| formula | nanoindentation hardness [GPa], experimental |
|---|---|
| C (diamond) | 98 |
| Bi2Se3 (film, polycrystalline, (00l)-textured) | 2.1 |
| Al0.34Cr0.22Nb0.11Si0.11Ti0.22N (film) | 36 |
| Au (film, 1000 nm thick film on silicon, extrapolated to infinite depth) | 1.3 |
| Si ((100) face) | 11 |
| Au (film, 2000 nm film on Si, grain size 126 nm, pile-up corrected, average for depth/thickness above 0.2) | 1.1 |
| Si3N4 (amorphous, film, sputtered, 298 K) | 21 |
| SiC (film, 3C, polished, 20 nm indentation depth, 298 K) | 25 |
| In0.005PbSe (polycrystal, hot-pressed) | 0.6 |
| C (amorphous, film, amorphous carbon (a-C), cathodic arc film, 100 nm thick on Si, 0.2 mN peak load, 298 K) | 24 |
| C (film, diamond, polycrystalline MPACVD film on Si, few valid indents, indenter blunting) | 83 |
| NiTi (reaction phase in brazed joint) | 6.7 |
| Ta2O5 (amorphous, film, 500 nm thick deposited film) | 5.3 |
| Al2O3 (amorphous, film, 786 nm thick evaporated film, 2 mN load) | 9.3 |
| SrTiO3 (Pm-3m, (111) face, cubic, Berkovich tip, 3000 uN load) | 11 |
| Ti0.45Cr0.55N (film, vacuum-arc coating, 1.0 kV pulsed bias) | 29 |
| CrN (film) | 17 |
| Ca5(PO4)3(OH) (film, hydroxyapatite, flame-sprayed coating on Ti, plan section) | 7 |
| Bi3Se2Te (film, 200 nm PLD film grown at 6.5e-1 Torr He, nanocrystalline) | 5.8 |
| Si (polycrystal, lapped polysilicon, at 100 uN load) | 12 |
| NbTaW (film, bcc) | 28 |
| Mg3Zn3Y2 (W phase, phase within cast Mg-Zn-Y-Mn alloy, 5 mN load) | 1.7 |
| Ti0.521C0.175N0.304 (film, cathodic arc coating, (111) texture, composition from EDS) | 37 |
| Cu (film, 500 nm electroplated, aged 7 days in air, annealed 200 C then 250 C) | 1.3 |
| Ca10(PO4)6(OH)2 (P63/m, film, hydroxyapatite, RF-sputtered 500-800 nm film on rough Ti, Ca/P 1.79, (002) texture, 2.5 mN load) | 15 |
| Si ((100) face, 50 nm peak indentation depth) | 12 |
| TiN (film, cubic, pulsed laser deposited at 600 °C) | 30 |
| Cr (film, arc ion plated, columnar with voids) | 6 |
| Al2O3 (film, γ, nanocrystalline pulsed-sputtered coating) | 28 |
| TiN (film, HiPIMS with MF pulses, density 5.35 g/cm3, compressive stress 3.73 GPa) | 31 |
| Nb (film, bcc, approximate, shallow depth, PVD and ion-beam-assisted films, 20-40 nm grains, on Si, 298 K) | 6 |
| CrN (film, arc ion plated coating) | 20 |